Experimental results

[experimental] TiO (approximate value, composition within wide homogeneity range): resistivity = 300 μΩ cm
[experimental] Ce (polycrystal, 1053.2 K): resistivity = 123 μΩ cm
[experimental] Cr (680 K): resistivity = 31 μΩ cm
[experimental] Ni (film, electroplated, approximate): resistivity = 8 μΩ cm
[experimental] Sb: resistivity = 41 μΩ cm
[experimental] Mo2Ti2AlC3 (polycrystal, electrical conductivity, 99% dense, 600 K): resistivity = 263 μΩ cm
[experimental] SrFeO3 (300 K): resistivity = 2000 μΩ cm
[experimental] La (hexagonal): resistivity = 58.8 μΩ cm
[experimental] Ce: resistivity = 71.6 μΩ cm
[experimental] Co (P63/mmc, hexagonal close-packed (ε), 293 K): resistivity = 6.24 μΩ cm
[experimental] Au (298 K): resistivity = 2.3 μΩ cm
[experimental] Ag (extremely pure, vacuum annealed, 293 K): resistivity = 1.59 μΩ cm
[experimental] Na (residual resistivity subtracted, 150 K): resistivity = 1.994 μΩ cm
[experimental] Au: resistivity = 2.03 μΩ cm
[experimental] Fe0.942Si0.058 (grain-oriented): resistivity = 47 μΩ cm
[experimental] TiSi2 (film, cosputtered alloy film): resistivity = 25 μΩ cm